Measured properties

## Ta (polycrystal, commercially pure, electron-beam melted, 293 K)
Experimental results
Young's modulus: 185 GPa

## Al2O3 (R-3c, α)
Experimental results
Young's modulus: 370 GPa

## Cu (maximum over crystal directions)
Experimental results
Young's modulus: 195 GPa

## Ge (298 K)
Experimental results
Young's modulus: 131.9 GPa

## Al (99% purity)
Experimental results
Young's modulus: 70.3 GPa

## ZnSe (polycrystal, vapor deposited, 773 K)
Experimental results
Young's modulus: 52 GPa

## Ta2Be17 (polycrystal, pressed, 97.3% dense, 1533 K)
Experimental results
Young's modulus: 179.46 GPa

## SrF2 (polycrystal, cubic, polycrystal average from single-crystal data, 293 K)
Experimental results
Young's modulus: 90 GPa

## Cd (along c)
Experimental results
Young's modulus: 28.24 GPa

## Ta (polycrystal, bcc, recrystallized, 99.95 wt%)
Experimental results
Young's modulus: 179 GPa

## Si3N4 (typical value, dense material)
Experimental results
Young's modulus: 300 GPa

## Al (Fm-3m, fcc)
Experimental results
Young's modulus: 72.2 GPa

## BeO (ceramic, typical value, bulk density 2.8-2.95 g/cm3)
Experimental results
Young's modulus: 300 GPa

## Al2O3 (R-3c, polycrystal, α, fine-grained fibre, >99% Al2O3, density 3.9 g/cm3, 298 K)
Experimental results
Young's modulus: 373 GPa

## MoS2 (2D nanosheet, in the basal plane)
Experimental results
Young's modulus: 270 GPa

## Au (298 K)
Experimental results
Young's modulus: 74.4 GPa